composition & method & monoclinic angle β [°] \\
\hline
(PbS)1.12VS2 (misfit layer, PbS sublattice of misfit compound) & experiment & 98.947 \\
CoCl2(H2O)2 (MnCl2·2H2O type, 298 K) & experiment & 97.58 \\
Mn4Mg(AsO4)2(OH)4(H2O)4 (akrochordite) & experiment & 99.8 \\
GdTaO4 (M' (monoclinic)) & experiment & 96.66 \\
Mg3(PO4)2 (farringtonite) & experiment & 94 \\
Xe2F3(AsF6) (monoclinic) & experiment & 90.13 \\
Pb3(PO4)2 (monoclinic, 298 K) & experiment & 102.37 \\
Hg(NO3)2(H2O) & experiment & 111.82 \\